Measured properties

By experiment, one obtains for ZnS (F-43m, zinc blende, n-type, heavily doped with Al and I, 1-10 ohm cm, Hall, 300 K) an electron mobility of 140 cm²/(V s). Measurements on VO2 (oxygen-deficient VO2-y, nearly independent of y, Hall) yield an electron mobility of 0.4 cm²/(V s). By experiment, one obtains for BaTiO3 (ceramic, Hall, 298 K) an electron mobility of 0.5 cm²/(V s). By experiment, one obtains for InAs (majority carrier, lightly doped, 300 K) an electron mobility of 33000 cm²/(V s). Measurements on Si (1e+17 carriers per cm³, doping level 1e17 cm-3) yield an electron mobility of 700 cm²/(V s). Measurements on Cd3As2 (tetragonal, n-type, vapor grown, Hall, 297 K) yield an electron mobility of 5750 cm²/(V s). Measurements on FeS2 (synthetic, 300 K) yield an electron mobility of 230 cm²/(V s). Measurements on SiC (P63mc, 2.7e+18 carriers per cm³, 6H, n-type, sublimation-grown bulk) yield an electron mobility of 80 cm²/(V s).